Experimental results

formula, source, transverse speed of sound [km/s]
"Si (Fd-3m, diamond, along [111])", measured, 5.1
"Na0.44Ca0.56Al1.56Si2.44O8 (plagioclase, displacement along [100], along [010])", measured, 3.6